- SrTiO3 (at 404.6 nm, 294 K): refractive index (experimental) 2.6466
- TiO2 (at 2000 nm): refractive index (experimental) 2.4
- Na2Si2O5 (P21/c, at 589 nm, natrosilite, greatest principal value): refractive index (experimental) 1.515
- LiNbO3 (at 435.84 nm, grown from congruent melt, Li/Nb = 0.946, in the basal plane, 293 K): refractive index (experimental) 2.3928
- YVO4 (along c): refractive index (experimental) 2.226
- Fe7Si8O22F2 (at 589 nm, cummingtonite, monoclinic, greatest principal value): refractive index (experimental) 1.69
- SiO2 (quartz, orientation-averaged, visible, relative to air): refractive index (experimental) 1.55
- PbCO3 (at 589 nm, cerussite, greatest principal value): refractive index (experimental) 2.079
- LiNbO3 (at 633 nm, trigonal, in the basal plane): refractive index (experimental) 2.2967
- CaS2O3(H2O)6 (at 589 nm, greatest principal value, 298 K): refractive index (experimental) 1.605
- Ca1.995Fe0.995Al1.935Si3.055O12(OH) (at 589 nm, epidote, natural, least principal value): refractive index (experimental) 1.736
- Ca7(PO4)2(SiO4)2 (at 589 nm, nagelschmidtite, greatest principal value): refractive index (experimental) 1.68